formula	diffusion coefficient (experimental) [cm²/s]
Fe (α, for N, 823 K)	7.4e-08
NaCl (approximate, read from Arrhenius plot, for Na, 1000 K)	4.5e-09
Ti (Im-3m, β, for Ti, 1184.15 K)	3.84e-10
MgO (ceramic, lattice diffusion, doped 5.30 cation% Fe, pO2 1e-3 Pa, for Mg, 1623 K)	1.5e-12
V (for V, 1473 K)	4.3e-12
Cu0.603Ag0.129Au0.268 (fcc, ternary interdiffusion, main coefficient, Au as solvent, for Cu, 998 K)	2.3e-10
InSb (self-diffusion, near the melting point, for Sb)	1.3e-14
Sn (I41/amd, β, for Ni, along c, 423 K)	0.000117
Fe (Im-3m, α, ferromagnetic, for Cu, 1024 K)	8.26e-13
Si (for B, 1473 K)	1.1e-12
SiO2 (amorphous, vitreous silica, for Al, 1273 K)	1e-13
Na (self-diffusion, for Na, 194.4 K)	1.59e-12
PbS (for Pb, 1316 K)	1.4e-09
CdS (interdiffusion, Zn fraction up to 0.02, chalcogen-rich, for Zn, 1173 K)	2.4e-11
Pr2NiO4 (Ruddlesden-Popper, self-diffusion, oxygen excess O4+delta, for O, 873 K)	2.5e-08
Ag0.751Zn0.249 (for Zn, 1073 K)	3.9e-08
AgCl (for Li, 511 K)	2.4e-07
CoO (for Co, 1573 K)	2e-08
Mn0.197Ni0.803 (intrinsic (partial) coefficient, for Ni, 1323 K)	2.75e-10
GaAs (OMVPE-grown, lowest reported value, concentration dependent, for Zn, 898 K)	7e-17
Ti (β, extrapolated to zero solute concentration, for Al, 1523 K)	9.8e-09
Au (chemical diffusion, initial 15.0 at% Ni, for Ni, 1073 K)	7.7e-10
Cu (for Au, 1023 K)	2.1e-11
Au0.1244Cu0.8756 (polycrystal, for Au, 1133 K)	3.08e-10